Values from experiment

Experiment gives Sn (beta (white)) a melting point of 231.8 °C.
Experiments find that Cr23C6 (Fm-3m, Cr23C6 type) has a melting point of 1577 °C.
Experiments find that NbC has a melting point of 3700 °C.
Experiments find that Cs2Ce(NO3)5(H2O)4 has a melting point of 64 °C.
Experiments find that Ca(NO3)2(H2O)4 (modification I) has a melting point of 39.7 °C.
Experiment gives AuAl2 (Fm-3m, CaF2 type) a melting point of 1060 °C.
Experiment gives VN (fcc) a melting point of 2360 °C.
Experiment gives XeO2F2 (solid, melts with decomposition) a melting point of 31 °C.
Experiment gives Fe2O3 (R-3c, hematite, loses oxygen below this temperature in air) a melting point of 1565 °C.
Experiments find that Ca4Fe2Al2O10 (celite) has a melting point of 1418 °C.
Experiment gives Si (diamond structure) a melting point of 1412 °C.
Experiment gives Ca5(PO4)3F (P63/m, apatite) a melting point of 1705 °C.